Reported measurements

composition & method & Néel temperature [K] \\
\hline
FeO(OH) (akaganéite) & experiment & 299 \\
EuCu2Ge2 & experiment & 13 \\
Mn & experiment & 94 \\
NiO (Fm-3m, NaCl type, from 111Cd probe) & experiment & 543 \\
FeI2 (P-3m1) & experiment & 10 \\
NpNi2Si2 (I4/mmm, ThCr2Si2 type) & experiment & 33 \\
BaFe2As2 (ThCr2Si2 type, coincident tetragonal-orthorhombic transition) & experiment & 135 \\
CrTe0.25Sb0.75 & experiment & 520 \\